By experiment, one obtains for LaSrAlO4 (I4/mmm, K2NiF4 type) a unit cell of a = 3.76 Å, c = 12.63 Å.
Measurements on Li0.5CoO2 (hexagonal phase II) yield a unit cell of c = 14.6 Å.
Measurements on CrTaO4 (P42/mnm, rutile type) yield a unit cell of a = 4.62 Å, c = 3.01 Å.
Measurements on Cs(VO)(PO4) yield a unit cell of a = 7.37 Å, b = 7.62 Å, c = 9.8 Å.
By experiment, one obtains for Ni(H2O)6(SnF3)2 (triclinic) a unit cell of a = 6.55 Å, b = 6.73 Å, c = 6.5 Å.
By experiment, one obtains for Sr3B2N4 (α, cubic) a unit cell of a = 7.65 Å.
Measurements on CaAl2Si4O12(H2O)6 (R-3m, levynite) yield a unit cell of a = 13.3 Å, c = 23 Å.
Measurements on Ba2In2O5 (ceramic, brownmillerite, orthorhombic, 298 K) yield a unit cell of a = 6.08 Å, b = 16.8 Å, c = 5.89 Å.
Measurements on Cs6Al2P4 (monoclinic) yield a unit cell of a = 11.23 Å, b = 8.64 Å, c = 18.99 Å.
By experiment, one obtains for Th0.5Nd0.5O1.75 (Fm-3m, fluorite) a unit cell of a = 5.59 Å.
By experiment, one obtains for Al0.48In0.52As a unit cell of a = 5.87 Å.
By experiment, one obtains for Sm3S4 (stoichiometric composition) a unit cell of a = 8.52 Å.
By experiment, one obtains for CsNa0.5Sc1.5F6 (Fd-3m, RbNiCrF6 type) a unit cell of a = 10.74 Å.
By experiment, one obtains for Co5Ge7 (tetragonal) a unit cell of a = 7.64 Å, c = 5.81 Å.
Measurements on Pr (hex, 298 K) yield a unit cell of a = 3.67 Å.
Measurements on YAlO3 (orthorhombic perovskite) yield a unit cell of c = 7.37 Å.